compound & method & density [g/cm³] \\
\hline
UO3(H2O)2 (Pbca, schoepite, X-ray density) & experiment & 4.83 \\
BaF2(HF)3 & experiment & 3.56 \\
BaCl2(H2O)2 (listed as specific gravity) & experiment & 3.097 \\
La2O3 (P-3m1, hexagonal La2O3 type, X-ray density from lattice constants) & experiment & 6.57 \\